{"formula": "Ba(Mg0.3183Ta0.67)O3 (ceramic, microwave frequency, nominal Mg-deficient composition)", "source": "lab-measured", "static permittivity": 25.1}
{"formula": "Ba4.2(Sm0.5La0.5)9.2Ti18O54 (ceramic, microwave frequency)", "source": "lab-measured", "static permittivity": 93}
{"formula": "Ca3Ti2O7 (ceramic, at microwave frequency)", "source": "lab-measured", "static permittivity": 46}
{"formula": "LiTaO3 (constant stress, along a)", "source": "lab-measured", "static permittivity": 51}
{"formula": "Nd2Ba0.5Ca0.5ZnO5 (ceramic, microwave frequency)", "source": "lab-measured", "static permittivity": 26.4}
{"formula": "BN (hexagonal, approximate)", "source": "lab-measured", "static permittivity": 5}
{"formula": "Ba0.8Sr0.2TiO3 (film, 400 nm sol-gel film on Pt/Ti/SiO2/Si)", "source": "lab-measured", "static permittivity": 400}
{"formula": "SrF2 (Fm-3m, fluorite, 80 K)", "source": "lab-measured", "static permittivity": 6.04}
{"formula": "Ca0.8Sm0.2Ti0.9Mg0.1O3 (ceramic, at 3.5 GHz)", "source": "lab-measured", "static permittivity": 68}
{"formula": "Ba0.8Ca0.2Fe0.5Nb0.5O3 (ceramic, at 6.3 GHz)", "source": "lab-measured", "static permittivity": 59.5}
{"formula": "Ca(Y0.5Ta0.5)O3 (ceramic, perovskite, microwave frequency)", "source": "lab-measured", "static permittivity": 27}
{"formula": "Cd0.32Hg0.68Te", "source": "lab-measured", "static permittivity": 16}
{"formula": "SiC (P63mc, 6H, 298 K)", "source": "lab-measured", "static permittivity": 9.6}
{"formula": "LiNbO3 (film, at 1 MHz, <0001> textured polycrystalline film, 0.37 um, sputtered in Ar, along c, 293 K)", "source": "lab-measured", "static permittivity": 28}
{"formula": "(Pb0.25Ca0.75)(Ca0.33Nb0.67)O3 (ceramic, perovskite, microwave frequency, over 94% dense)", "source": "lab-measured", "static permittivity": 41.97}
{"formula": "Li2Mg3Ti4O12 (ceramic, cubic, at microwave frequency)", "source": "lab-measured", "static permittivity": 20.2}
{"formula": "Ag3SbS3 (R3c, pyrargyrite, constant stress, along c)", "source": "lab-measured", "static permittivity": 24.7}
{"formula": "La3Ta0.5Ga5.5O14 (P321, langasite type, along a, 298 K)", "source": "lab-measured", "static permittivity": 19.6}
{"formula": "Ba0.94Sr0.06Zr0.18Ti0.82O3 (ceramic, at 200 Hz, tape cast, near Curie temperature)", "source": "lab-measured", "static permittivity": 1818}
{"formula": "Sr2InSbO6 (cubic, at 1 MHz)", "source": "lab-measured", "static permittivity": 11}
{"formula": "KB5O8(H2O)4 (orthorhombic, eps22, constant strain, along Y)", "source": "lab-measured", "static permittivity": 4.6}
{"formula": "HgSb4S8 (livingstonite, at microwave frequency, natural crystal, in the basal plane, 295 K)", "source": "lab-measured", "static permittivity": 27}
{"formula": "Sr0.6Ba0.4Nb2O6 (tungsten bronze, along c)", "source": "lab-measured", "static permittivity": 880}
{"formula": "Bi4Ti3O12 (monoclinic, along b, 298 K)", "source": "lab-measured", "static permittivity": 205}